Laboratory data

GaAs0.55P0.45 (at direct-indirect crossover composition, 298 K) was studied experimentally, and its band gap equals 2.0 eV.
As measured, K8Ga8Si38 (type I clathrate, indirect, approximate, optical absorption) is found to have a band gap of 0.1 eV.
As measured, SiC (P63mc, 6H, indirect, approximate, 300 K) is found to have a band gap of 2.9 eV.
Ga0.40In0.6As0.85P0.15 was studied experimentally, and its band gap equals 0.8 eV.
As measured, CdTe (polycrystal, direct, optical) is found to have a band gap of 1.45 eV.
Si (bulk) was studied experimentally, and its band gap equals 1.1 eV.
Mg2Sn (Fm-3m, CaF2 type, indirect, 0 K) was studied experimentally, and its band gap equals 0.35 eV.
Ga0.5In0.5P (lattice-matched to GaAs) was studied experimentally, and its band gap equals 1.9 eV.
TiO2 (direct, 0 K) was studied experimentally, and its band gap equals 3.03 eV.
GaAs (E0 gap) was studied experimentally, and its band gap equals 1.43 eV.
MoSe2 (2H, bilayer) was studied experimentally, and its band gap equals 1.46 eV.
InSb (F-43m, sphalerite, direct, 300 K) was studied experimentally, and its band gap equals 0.17 eV.
As measured, CdTe (film, epitaxial layer, cryogenic temperature) is found to have a band gap of 1.6 eV.
Nd2S3 (I-43d, γ, Th3P4-defect structure) was studied experimentally, and its band gap equals 2.5 eV.
In0.13Ga0.87As0.74P0.26 (film) was studied experimentally, and its band gap equals 1.58 eV.
As measured, Al2Te3 (defect wurtzite, 300 K) is found to have a band gap of 2.2 eV.
CdTe (direct, rounded) was studied experimentally, and its band gap equals 1.6 eV.
TmSe0.45Te0.55 (Fm-3m, rocksalt, far-infrared reflectivity) was studied experimentally, and its band gap equals 0.11 eV.
As measured, HgS (cinnabar (alpha), direct) is found to have a band gap of 2.1 eV.
As measured, FeSb3 (Im-3, film, skutterudite, approximate, from transport; annealed multilayer film, electrical transport) is found to have a band gap of 0.02 eV.
CaF2 was studied experimentally, and its band gap equals 12.5 eV.
As measured, AgInSe2 (thermal gap, 300 K) is found to have a band gap of 1.2 eV.
Mg2Si (Fm-3m, antifluorite, indirect, 0 K) was studied experimentally, and its band gap equals 0.77 eV.
GaTe was studied experimentally, and its band gap equals 1.69 eV.